Experimental results

- Na3AsO4(H2O)12 (hexagonal): density (lab-measured) 1.759 g/cm³
- Al2O3 (ceramic, alpha, hot-pressed cutting tool, zero porosity): density (lab-measured) 3.95 g/cm³
- MgO (cubic, whisker): density (lab-measured) 3.6 g/cm³
- Ge3As2Te6 (trigonal): density (lab-measured) 6.29 g/cm³
- Li0.5Al2.5S4 (Fd-3m, spinel): density (lab-measured) 2.65 g/cm³
- CeO2 (cubic, theoretical density): density (lab-measured) 7.28 g/cm³
- In2O3 (cubic, 298 K): density (lab-measured) 7.18 g/cm³
- Ti (β bcc, 1158 K): density (lab-measured) 4.35 g/cm³
- Sb2Te3 (R-3m): density (lab-measured) 6.57 g/cm³
- (NH4)2SO3(H2O) (P21/c): density (lab-measured) 1.428 g/cm³
- SbF3(NH3)3 (298 K): density (lab-measured) 2.324 g/cm³
- CsB3O5 (P212121): density (lab-measured) 3.357 g/cm³
- MnGeO3 (Pbca, orthopyroxene, calculated from lattice constants): density (lab-measured) 4.777 g/cm³
- FeSe2 (Pnnm, marcasite, from X-ray cell): density (lab-measured) 7.05 g/cm³
- AgSbTe2: density (lab-measured) 7.12 g/cm³
- SiC (whisker, typical value): density (lab-measured) 3.2 g/cm³